Experimental results

Experiments find that TaN (ε) has a density of 13800 kg/m³.

Experiments find that SnTe (cubic, 300 K) has a density of 6410 kg/m³.